Laboratory data

InAs (F-43m, zinc blende, for Se, 873 to 1173 K) by measurement -> activation energy of diffusion 51 kcal/mol
Au0.5Cd0.5 (for Cd, 573 to 863 K) by measurement -> activation energy of diffusion 28 kcal/mol
Co0.49Ni0.51 (polycrystal, paramagnetic region, for Ni) by measurement -> activation energy of diffusion 61 kcal/mol
Ag0.9053Al0.0947 (polycrystal, for Ag, 973 to 1123 K) by measurement -> activation energy of diffusion 43 kcal/mol
Ni (for Ni, 1173 to 1473 K) by measurement -> activation energy of diffusion 70 kcal/mol
Fe0.8185Mn0.1815 (polycrystal, for Mn, 983 to 1573 K) by measurement -> activation energy of diffusion 62 kcal/mol
Fe0.77Ni0.23 (for Fe, 1223 to 1473 K) by measurement -> activation energy of diffusion 65 kcal/mol
Te (for Te, along c, 578 to 673 K) by measurement -> activation energy of diffusion 40 kcal/mol
Zr (Im-3m, polycrystal, β, for P, 1223 to 1473 K) by measurement -> activation energy of diffusion 33 kcal/mol
Mg2SiO4 (forsterite, anhydrous, gas exchange, for O) by measurement -> activation energy of diffusion 99 kcal/mol
Fe0.907O (in H2/H2O, for Fe, 973 to 1273 K) by measurement -> activation energy of diffusion 30 kcal/mol
NaAl11O17 (ceramic, β-alumina, hot-pressed polycrystal, for Na) by measurement -> activation energy of diffusion 3.6 kcal/mol